Measured properties

LiF (Fm-3m, NaCl structure, approximate value) by measurement -> band gap 14.0 eV